As measured, Ca2Ru0.9Mn0.1O4 (onset of weak ferromagnetic order, competing antiferromagnetic coupling) is found to have a Curie temperature of 130 K.
As measured, Fe5Si3 (P63/mcm, Mn5Si3 type) is found to have a Curie temperature of 373 K.